{"formula": "Co", "source": "measured", "density [g/cm³]": 8.98}
{"formula": "MgO (periclase, 298 K)", "source": "measured", "density [g/cm³]": 3.575}
{"formula": "BaTiO3 (300 K)", "source": "measured", "density [g/cm³]": 6.02}
{"formula": "Mg0.95Fe0.05SiO3 (orthopyroxene)", "source": "measured", "density [g/cm³]": 3.27}
{"formula": "Pb (initial density of shock-test sample)", "source": "measured", "density [g/cm³]": 11.35}
{"formula": "Rb2Si2O5 (amorphous)", "source": "measured", "density [g/cm³]": 3.275}
{"formula": "Al(UO2)2(VO4)2(OH)(H2O)8 (metavanuralite)", "source": "measured", "density [g/cm³]": 3.66}
{"formula": "ZrB2 (given as specific gravity)", "source": "measured", "density [g/cm³]": 6.1}
{"formula": "CaCO3 (Pnma, aragonite, printed as relative density)", "source": "measured", "density [g/cm³]": 2.9}
{"formula": "Ce (298 K)", "source": "measured", "density [g/cm³]": 6.672}
{"formula": "CsIO4 (288 K)", "source": "measured", "density [g/cm³]": 4.259}
{"formula": "SiO2 (crystalline silica)", "source": "measured", "density [g/cm³]": 2.65}
{"formula": "CaF2 (Fm-3m, fluorite)", "source": "measured", "density [g/cm³]": 3.1}
{"formula": "Yb3S4", "source": "measured", "density [g/cm³]": 6.72}
{"formula": "Na6Mg(B6O7(OH)6)4(H2O)10 (P21/c, rivadavite, measured specific gravity)", "source": "measured", "density [g/cm³]": 1.905}
{"formula": "Co (cubic, 298 K)", "source": "measured", "density [g/cm³]": 8.67}